As measured, BN (cubic, 300 K) is found to have a band gap of 6.5 eV.